{"formula": "Nd0.87Co4Sb9.94Ge2.28 (polycrystal, filled skutterudite, modified Curie-Weiss fit, 4-300 K)", "source": "measured", "Curie-Weiss temperature [K]": 1.33}
{"formula": "Ba2YReO6 (Fm-3m, double perovskite)", "source": "measured", "Curie-Weiss temperature [K]": -616}